- (SCl3)(Ti2Cl9) (rhombohedral, terminal Cl, for Ti-Cl): bond length (measured) 2.2 Å
- La2CuO4 (T, four short in-plane bonds, for Cu-O): bond length (measured) 1.9 Å
- EuNi2P2 (I4/mmm, ThCr2Si2 type, for Eu-Ni): bond length (measured) 3.1 Å
- K2NaMnF6 (tetragonally distorted K2NaAlF6 type, four short bonds of elongated octahedron, for Mn-F): bond length (measured) 1.9 Å
- InOOH (InOOH type, shorter of two In-O distances, for In-O): bond length (measured) 2.1 Å
- Ni (fcc, for Ni-Ni): bond length (measured) 2.5 Å
- RbMnCl3(H2O)2 (P-1, β, for Rb-Cl): bond length (measured) 3.3 Å
- RbF (for Rb-F, 300 K): bond length (measured) 2.8 Å
- IrB1.35 (mC19, for B-B): bond length (measured) 1.6 Å
- Cd2P2O7 (mean over all PO4 tetrahedra, for P-O): bond length (measured) 1.5 Å
- U2NiC3 (Pnma, for Ni-C): bond length (measured) 2.1 Å
- V3O5 (P2/c, low-temperature monoclinic, V(11)-O(21), third of three, for V-O, 298 K): bond length (measured) 2.2 Å
- Y3Fe5O12 (Ia-3d, garnet, dodecahedral c site, shorter four bonds, for Y-O): bond length (measured) 2.4 Å
- CaCO3 (Pnma, aragonite, shortest of nine Ca-O distances, for Ca-O): bond length (measured) 2.4 Å
- S (orthorhombic, within S8 rings, for S-S): bond length (measured) 2.1 Å
- Sr3AlO4F (I4/mcm, Sr(2)-F, for Sr-F): bond length (measured) 2.5 Å
- Ge0.28Si0.72 (amorphous, hydrogenated alloy (a-Ge-Si:H), for Ge-Si): bond length (measured) 2.4 Å
- CuSO4(H2O)5 (water-sulfate bond with O...O 2.79 A, angle 154 deg, for O-H): bond length (measured) 0.96 Å
- Ho31O27(BO3)3(BO4)6 (mean in BO4 tetrahedra, for B-O): bond length (measured) 1.5 Å
- Rb2ZrCl6 (Fm-3m, powder, K2PtCl6 type, for Zr-Cl): bond length (measured) 2.4 Å
- KCuF3 (shortest of three Cu-F distances, for Cu-F): bond length (measured) 1.9 Å
- CsH3(SeO3)2 (P-1, phase I, Se(2)-O(4), for Se-O, 298 K): bond length (measured) 1.7 Å
- In5La4S13 (Pbam, Nd4In5S13 type, average in InS4 tetrahedra, for In-S): bond length (measured) 2.5 Å
- CdSe (zincblende, for Cd-Se): bond length (measured) 2.6 Å